Measured properties

compound	formation enthalpy (lab-measured) [kJ/mol]
TiN (Fm-3m, rock-salt (B1), 293 K)	-338
CuO	-158.7
UN (298 K)	-290.8
TiC (fcc, 298 K)	-183.4
CuCl2 (298 K)	-223.4
NaAlSi3O8 (high albite, 298.15 K)	-3921.6
ThO2 (298 K)	-1228
CeO2 (298 K)	-1089.4